- CuAgCdSnSe4 (relative to BaSnO3 source, for Sn): isomer shift (measured) 1.52 mm/s
- CsCl (relative to BaAl4, corrected for zero-point motion, for Cs, 4.2 K): isomer shift (measured) -0.269 mm/s
- EuMoO4 (151Eu, Eu2+, against Eu2O3, for Eu, 298 K): isomer shift (measured) -13.98 mm/s
- Fe3O4 (Fd-3m, spinel, against alpha-Fe at RT; B-site Fe2.5+, surface layers of bulk sample, for Fe): isomer shift (measured) 0.67 mm/s